As measured, GdRh2 (Fd-3m, cubic Laves) is found to have a saturation moment per atom of 2.27 μB.
Pr2Co15Cr2 (77 K) was studied experimentally, and its saturation moment per atom equals 1.03 μB.
As measured, Fe (from saturation magnetisation at 0 K, given as unpaired electrons per atom) is found to have a saturation moment per atom of 2.22 μB.
ErNi2Fe2B (at 7.5 T, 4.2 K) was studied experimentally, and its saturation moment per atom equals 0.632 μB.
As measured, Mn3ZnC (perovskite, ferromagnetic, per Mn atom) is found to have a saturation moment per atom of 0.948 μB.
Lu2Fe14B (4.2 K) was studied experimentally, and its saturation moment per atom equals 1.68 μB.
As measured, Gd2Fe14C (in a field of 8 T, 5 K) is found to have a saturation moment per atom of 1.05 μB.
As measured, CoS2 (Pa-3, pyrite) is found to have a saturation moment per atom of 0.31 μB.
YbNi3 was studied experimentally, and its saturation moment per atom equals 0.5 μB.
As measured, GdZn (Pm-3m, CsCl type) is found to have a saturation moment per atom of 3.35 μB.
As measured, Tb (P63/mmc, hcp) is found to have a saturation moment per atom of 9.3 μB.
Ni0.9321Si0.0679 (solid solution, from saturation magnetisation at 0 K, 0 K) was studied experimentally, and its saturation moment per atom equals 0.36 μB.
As measured, Ag5V3F14 (powder, extrapolated to 0 K) is found to have a saturation moment per atom of 0.09 μB.
Co (Fm-3m, fcc, extrapolated from measurements above the hcp-fcc transformation) was studied experimentally, and its saturation moment per atom equals 1.751 μB.
Fe2NiAl (Fm-3m, L2_1) was studied experimentally, and its saturation moment per atom equals 1.06 μB.
Sr2FeMoO6 (orthorhombic) was studied experimentally, and its saturation moment per atom equals 0.36 μB.